Bi2O3 (α (bismite), 298 K) was studied experimentally, and its formation enthalpy equals -574 kJ/mol.

As measured, YH3 (hexagonal, 298 K) is found to have a formation enthalpy of -266 kJ/mol.